formula	heat of fusion (measured) [kcal/mol]
HgI2	4.65
P4O10 (H-form)	6.5
HI	0.6863
PbCl2	5.81